Experiments find that BaLa0.05Fe11.95O19 (P63/mmc, powder, magnetoplumbite, 298 K) has a unit cell of a = 5.9 Å, c = 23.21 Å.
Experiments find that Mg14Nd2Y (β, face-centred, precipitate in aged Mg-Y-Nd alloy) has a unit cell of a = 22.3 Å.
Experiments find that ZrCoSi (Co2Si type) has a unit cell of a = 6.45 Å, b = 3.86 Å, c = 7.17 Å.
Experiment gives K2Ag2SnS4 (orthorhombic) a unit cell of a = 11.53 Å, b = 26.95 Å, c = 5.85 Å.